Experimental results

composition & method & thermal conductivity [W/(cm K)] \\
\hline
InP (F-43m, zincblende, 300 K) & experiment & 0.7 \\
Al2O3 (ceramic, α, 99.9% pure, fine-grained, 373 K) & experiment & 0.27 \\
Cu (fcc, 173 K) & experiment & 4.35 \\
Si (boron-doped) & experiment & 1.6 \\
Ni (298.2 K) & experiment & 0.916 \\
TiC (face-centred cubic) & experiment & 0.17 \\
Sr (Fm-3m, fcc, 298 K) & experiment & 0.354 \\
Al2O3 (ceramic, specific gravity 3.8, not fully dense) & experiment & 0.29 \\